Table 2. Energy gap of some solids
Material	E_g (eV)
RbBr	7.4
CsPbBr2Cl	2.57